Values from experiment

Task: give the experimental result for B4C.
Answer: Vickers hardness 38 GPa

Q: What Vickers hardness has been measured for ZrO2 (ceramic)?
A: 15 GPa.

Task: give the experimental result for InP (F-43m, sphalerite, 50 g load).
Answer: Vickers hardness 4.35 GPa

Task: give the experimental result for Ir (99.93% pure, vacuum annealed 1.5 h at 2273 K, 873 K).
Answer: Vickers hardness 1.27 GPa

Task: give the experimental result for Tb.
Answer: Vickers hardness 0.863 GPa

Task: give the experimental result for Hf2PbC (polycrystal).
Answer: Vickers hardness 3.8 GPa

Task: give the experimental result for Ti55C45 (Fm-3m, ceramic, NaCl type, hot pressed, 418 nm grains).
Answer: Vickers hardness 21.6 GPa